{"formula": "Sn (α)", "source": "lab-measured", "cohesive energy [eV per atom]": 3.12}
{"formula": "Cr (heat of vaporisation to atoms)", "source": "lab-measured", "cohesive energy [eV per atom]": 4.12}
{"formula": "Nb (sublimation energy)", "source": "lab-measured", "cohesive energy [eV per atom]": 7.59}
{"formula": "Sc (0 K)", "source": "lab-measured", "cohesive energy [eV per atom]": 3.93}
{"formula": "SiO2 (α-cristobalite)", "source": "lab-measured", "cohesive energy [eV per atom]": 6.4}
{"formula": "Nd2O3 (0 K)", "source": "lab-measured", "cohesive energy [eV per atom]": 6.634}
{"formula": "Fe (sublimation energy)", "source": "lab-measured", "cohesive energy [eV per atom]": 4.34}
{"formula": "C (graphite)", "source": "lab-measured", "cohesive energy [eV per atom]": 7.41}
{"formula": "Ta (0 K)", "source": "lab-measured", "cohesive energy [eV per atom]": 7.84}
{"formula": "Np (heat of sublimation at 298 K, 298 K)", "source": "lab-measured", "cohesive energy [eV per atom]": 4.91}
{"formula": "Cu (corrected to 0 K, 0 K)", "source": "lab-measured", "cohesive energy [eV per atom]": 3.48}
{"formula": "NiO", "source": "lab-measured", "cohesive energy [eV per atom]": 4.8}